Values from experiment

formula	magnetic order (measured)
Ce5Rh3	antiferromagnetic
NpNiGa5 (canted, G-type component q = (1/2 1/2 1/2) with a ferromagnetic component)	antiferromagnetic